| formula | refractive index, measured |
|---|---|
| Ge (at 10600 nm) | 4.001 |
| Ni6Fe2(CO3)(OH)16(H2O)4 (at 589 nm, reevesite, Barberton sample, in the basal plane) | 1.72 |
| CaAlB3O7 (at 589 nm, johachidolite, least principal value) | 1.712 |
| Al7(BO3)(SiO4)3O3 (at 589 nm, dumortierite, natural massive gem material, middle principal value) | 1.686 |
| Ca(UO2)(CO3)2(H2O)5 (at 589 nm, zellerite, middle principal value) | 1.559 |
| LiNb0.03Ta0.97O3 (at 850 nm, in the basal plane, 293 K) | 2.1516 |
| LiAlSi2O6 (at 589 nm, spodumene, natural gem, least principal value) | 1.66 |
| Ag (at 226 nm) | 1.406 |
| KIO2F2 (at 530 nm, along a, 298 K) | 1.621 |
| BaTiO3 (uniaxial, in the basal plane) | 2.416 |
| Ba(UO2)2(PO4)2(H2O)8 (at 589 nm, uranocircite, artificial, made by base exchange from autunite, in the basal plane) | 1.613 |
| PbSO4 (at 589 nm, anglesite) | 1.89 |